| formula | elastic constant C44 [GPa], measured |
|---|---|
| Mg1.7Fe0.22SiH0.16O4 (Fd-3m, ringwoodite, hydrous, about 1 wt% H2O, 298 K) | 112 |
| AlPO4 (berlinite, constant electric field, 298 K) | 43.2 |
| Ti (P63/mmc, hcp, 73 K) | 50.5 |
| KCl (700 K) | 5.79 |
| Al72Pd19.5Mn8.5 (icosahedral quasicrystal) | 69.3 |
| Al (553 K) | 24 |
| KF (Fm-3m, NaCl structure, adiabatic, 4.2 K) | 13.36 |
| NiAl (Pm-3m, B2, 1273 K) | 85.4 |